Measured properties

- ErCr4Al8 (I4/mmm, ThMn12 type): Curie-Weiss temperature (lab-measured) -4 K
- Mn2.7Mg0.1Al0.2O4 (I41/amd, tetragonal spinel, from susceptibility at 80-340 K): Curie-Weiss temperature (lab-measured) -262 K
- (NH4)Fe3(SO4)2(OH)6 (R-3m, jarosite): Curie-Weiss temperature (lab-measured) -670 K
- CrCl2 (distorted TiO2 (rutile) type): Curie-Weiss temperature (lab-measured) -149 K